formula	second-harmonic coefficient (experimental) [pm/V]
KNbO3 (at 1064 nm, d232 (d24))	13.5
NH4H2PO4 (at 694.3 nm, chi(2)zxy, equal to 2 d36)	0.97
KB5O8(H2O)4 (at 434.2 nm, orthorhombic, d32)	0.003
Bi4Ge3O12 (at 1064 nm, d14)	1.28
AgGaS2 (I-42d, chalcopyrite, d36 = d14 = d25)	17.5
BaB2O4 (at 852 nm, d22)	2.3
SiC (α, d31)	5
LiTaO3 (at 1064 nm, d31)	0.85